Measured properties

BN (1.1e+18 carriers per cm³, hexagonal, p-type, Mg-doped, Hall) by measurement -> hole mobility 0.5 cm²/(V s)
C (Fd-3m, diamond, p-type semiconducting diamond, Hall, 298 K) by measurement -> hole mobility 1550 cm²/(V s)
Ga0.462In0.538As (film, Zn-doped, p-type, epitaxial on InP, Hall, 77 K) by measurement -> hole mobility 450 cm²/(V s)
V (Hall, 298 K) by measurement -> hole mobility 3.76 cm²/(V s)
SiC (F-43m, 3C, 300 K) by measurement -> hole mobility 30 cm²/(V s)
Cu2O (specimen 2, in the dark, product of Hall constant and conductivity, Hall) by measurement -> hole mobility 145 cm²/(V s)
InP (high-purity, undoped) by measurement -> hole mobility 150 cm²/(V s)
Ga0.462In0.538As (film, 1.4e+16 carriers per cm³, Zn-doped, p-type, epitaxial on InP, Hall, 300 K) by measurement -> hole mobility 170 cm²/(V s)
GaN (film, 4.3e+16 carriers per cm³, p-type, heavily Mg-doped, Mg/(Ga+Mg) = 10.2%, sputtered at 400 C, Hall, 298 K) by measurement -> hole mobility 7.52 cm²/(V s)
TlBr (Pm-3m, CsCl type) by measurement -> hole mobility 4 cm²/(V s)
ZnSe (film, p-type, N-doped, 1.26e17 cm-3 holes at 293 K, Hall, 86 K) by measurement -> hole mobility 422 cm²/(V s)
C (Fd-3m, film, 5.9e+13 carriers per cm³, diamond, B-doped, highly oriented film on Si, 300 K) by measurement -> hole mobility 165 cm²/(V s)
ZnSe (1e+18 carriers per cm³, p-type, unknown acceptor, VPE, carrier density approximate) by measurement -> hole mobility 100 cm²/(V s)
AgBr (approximate; drift and Hall, 298 K) by measurement -> hole mobility 1 cm²/(V s)
Ge (high purity, 300 K) by measurement -> hole mobility 1900 cm²/(V s)
GaAs (film, 4.5e+15 carriers per cm³, p-type, not intentionally doped, Hall, 77 K) by measurement -> hole mobility 3030 cm²/(V s)
GaAs0.38Sb0.62 (film, vapour-grown single-crystal epitaxial film, 77 K) by measurement -> hole mobility 15 cm²/(V s)
Ge (2.5e+19 carriers per cm³, p-type, B-implanted and annealed layer) by measurement -> hole mobility 300 cm²/(V s)
CuGaO2 (film, 1.7e+18 carriers per cm³, delafossite, epitaxial film, p-type, Hall, 298 K) by measurement -> hole mobility 0.23 cm²/(V s)
AlSb (300 K) by measurement -> hole mobility 420 cm²/(V s)
Ag2ZnSnS4 (film, p-type, Zn-poor and S-rich, highest value) by measurement -> hole mobility 112 cm²/(V s)
Ge (Fd-3m, diamond cubic, intrinsic, drift, 298 K) by measurement -> hole mobility 1850 cm²/(V s)
Hg0.68Cd0.32Te (film, 1.4e+16 carriers per cm³, p-type, As-doped, MOCVD layer, Hall, 77 K) by measurement -> hole mobility 501 cm²/(V s)
C (film, 6e+16 carriers per cm³, diamond, p-type epilayer, B-doped 2-7e19 cm-3, as-grown, 300 K) by measurement -> hole mobility 23 cm²/(V s)
Cu2O (film, approximate value, polycrystalline film sputtered at 600 C) by measurement -> hole mobility 256 cm²/(V s)
InSb (very lightly doped limit, 300 K) by measurement -> hole mobility 850 cm²/(V s)
C (Fd-3m, diamond, natural diamond) by measurement -> hole mobility 1800 cm²/(V s)
GaAs (film, 1.1e+20 carriers per cm³, p-type, carbon-doped, Hall, 300 K) by measurement -> hole mobility 55 cm²/(V s)
LaSe2 (film, 8.6e+17 carriers per cm³, p-type, selenized at 1000 C, on sapphire, Hall) by measurement -> hole mobility 15.1 cm²/(V s)
Ge (300 K) by measurement -> hole mobility 1700 cm²/(V s)
MgO (Fm-3m, halite, from photoconductivity, 298 K) by measurement -> hole mobility 2 cm²/(V s)
Se (trigonal, approximate value) by measurement -> hole mobility 5 cm²/(V s)